Experimental results

compound & method & saturation magnetisation [T] \\
\hline
Mg0.5Mn0.5Fe2O4 (ceramic, spinel) & experiment & 0.27 \\
Y3In0.2Fe4.8O12 (Ia-3d, garnet, 293 K) & experiment & 0.185 \\
Y3Fe5O12 (ceramic, 0.8% porosity, 298 K) & experiment & 0.1753 \\
(Ni0.8Fe0.2)0.95Gd0.05 (film, 30 nm sputtered film on glass, Ta cap) & experiment & 0.78 \\
BaZn1.5Fe16.5O27 (W-type hexagonal ferrite, 293 K) & experiment & 0.478 \\
Mn0.1Mg0.9Fe2O4 (Fd-3m, spinel) & experiment & 0.25 \\
CrO2 (powder, approximate, submicron recording particles) & experiment & 0.6 \\
Fe29Ni49P14B6Si2 (amorphous, 298 K) & experiment & 0.42 \\
Y3Fe4.6Al0.4O12 (polycrystal, garnet, 298 K) & experiment & 0.118 \\
Tm (4 K) & experiment & 2.7 \\
Pd0.985Co0.015 (extrapolated to 0 K) & experiment & 0.0867 \\
Fe66Co18B15Si1 (amorphous) & experiment & 1.8 \\
Fe (polycrystal, saturation induction Bs) & experiment & 2.16 \\
MnBi (low temperature phase) & experiment & 0.72 \\
NiFe2O4 (ceramic, inverse spinel, typical guide value) & experiment & 0.35 \\
Fe0.57Mn0.43 (film, body-centred tetragonal, strained 1.3 nm layers in superlattice with Ir(100), 10 K) & experiment & 0.628 \\